Experimental results

compound, source, Vickers hardness [kgf/mm²]
TiN (microhardness), experimental, 2100
FeSb2S4 (berthierite), experimental, 171
"Cu3SnS4 (I-42m, kuramite, 20 g load, natural mineral with minor Fe and Zn)", experimental, 390
"Fe2O3 (maghemite, 50 g load, 298 K)", experimental, 412
PbTe (altaite), experimental, 51
Pb (soft temper), experimental, 5
"Pt (99.9% Pt, 773 K)", experimental, 50
ZrO2 (cubic), experimental, 1200
TaB, experimental, 3130
"Ti0.61Nb0.39 (polycrystal, β, annealed 800 °C, water quenched)", experimental, 150
C (diamond), experimental, 7600
TiC, experimental, 2800
LaB6, experimental, 2480
Pd77.5Cu6Si16.5 (amorphous), experimental, 488
"PbSe (Fm-3m, NaCl type)", experimental, 51
Mo0.829Ta0.171 (77 K), experimental, 524
"Al2O3 (film, α, CVD coating on cemented carbide tool)", experimental, 3100
Fe (α), experimental, 80
"SiO2 (amorphous, approximate, inclusion in steel)", experimental, 700
MoB2, experimental, 1280
"Pt0.517Co0.483 (disordered fcc, 22 wt% Co, quenched from 1200 C, tempered 0.01 h)", experimental, 175
"Nb (polycrystal, HV 10, as sintered from hydride powder 2000 °C 10 h, not worked)", experimental, 64
"Al2O3 (R-3c, corundum)", experimental, 2060
"TaC (cubic, 50 kg load)", experimental, 1800
"Ni (film, electrodeposited, fluoborate bath)", experimental, 183
"Al2O3 (R-3c, ceramic, α, implant grade, >99.7% purity, 3.6 um grains)", experimental, 2400
"Pd8As3 (P-3, stillwaterite, 50 g load)", experimental, 384
V (99.8% purity starting material), experimental, 60
"Al2O3 (ceramic, medical grade, >99.8% pure)", experimental, 2300
"CaCO3 (R-3c, (001) face, calcite)", experimental, 174
Ni70B20Si10 (amorphous), experimental, 950
"Pb22Sb26S61 (launayite, 50 g load)", experimental, 179